Task: give the experimental result for YBa2Cu3O7 (approximate value).
Answer: Debye temperature 430 K

Q: What Debye temperature has been measured for In (mostly from low-temperature calorimetry)?
A: 108 K.

Q: What Debye temperature has been measured for Ru?
A: 580 K.

Task: give the experimental result for InSb (F-43m, zincblende, referred to 0 K, elastic, 0 K).
Answer: Debye temperature 202.5 K

Task: give the experimental result for Se (hexagonal, calorimetric).
Answer: Debye temperature 151.7 K

Task: give the experimental result for Mo2BC (orthorhombic, counted per Mo atom only, calorimetric).
Answer: Debye temperature 529 K

Task: give the experimental result for HgPt (tetragonal, from recoil-free fraction, in two-phase HgPt/Hg2Pt sample).
Answer: Debye temperature 206 K

Task: give the experimental result for BaY2F8 (from 1.5-25 K data, calorimetric).
Answer: Debye temperature 389 K

Q: What Debye temperature has been measured for Be (Debye fit where heat capacity is half the Dulong-Petit value, calorimetric)?
A: 1000 K.

Task: give the experimental result for Na0.52WO3 (cubic, Hill average from measured single-crystal constants, elastic, 521 K).
Answer: Debye temperature 604.5 K

Task: give the experimental result for U (orthorhombic (α), elastic, 298 K).
Answer: Debye temperature 244 K

Task: give the experimental result for Mg (hexagonal).
Answer: Debye temperature 357 K

Task: give the experimental result for Er (calorimetric).
Answer: Debye temperature 165 K

Task: give the experimental result for GaAs (cubic).
Answer: Debye temperature 344 K

Q: What Debye temperature has been measured for BP (adamantine)?
A: 975 K.

Task: give the experimental result for U (from data near half the Debye temperature, calorimetric).
Answer: Debye temperature 207 K

Q: What Debye temperature has been measured for Nb75Ge25 (amorphous, calorimetric)?
A: 222 K.

Q: What Debye temperature has been measured for LiTaO3 (trigonal, Hill average of single-crystal elastic constants, elastic, 298 K)?
A: 527.6 K.

Q: What Debye temperature has been measured for V (low-temperature value)?
A: 380 K.

Task: give the experimental result for TaC0.93 (Fm-3m, B1 (NaCl type), calorimetric).
Answer: Debye temperature 483 K

Q: What Debye temperature has been measured for Ce0.217Y0.783Pd3 (polycrystal, uncertain owing to impurity anomaly near 6 K, calorimetric)?
A: 352 K.

Q: What Debye temperature has been measured for Fe (α, low-temperature limit, calorimetric)?
A: 464 K.

Task: give the experimental result for K (from heat capacity at T near half the Debye temperature, calorimetric).
Answer: Debye temperature 100 K

Task: give the experimental result for Au.
Answer: Debye temperature 170 K